compound, source, Vickers or Knoop hardness [GPa]
"VC (Fm-3m, rock salt)", experimental, 20
"Mo2N (Pm-3m, Fe4N type)", experimental, 17